Measurements on B4C yield a linear thermal expansion coefficient of 6.1 10⁻⁶/K.